The bandgap of Pb₂VO₂(SeO₃)₂Cl is 2.41 eV.

FeOCl is a semiconductor. Its bandgap is around 1.9 eV.